KSeH (rhombohedral, hexagonal cell, 298 K) | lab-measured | unit cell a = 5.13 Å, c = 10.2 Å
In6WO12 (powder, rhombohedral) | lab-measured | unit cell a = 9.48 Å, c = 8.941 Å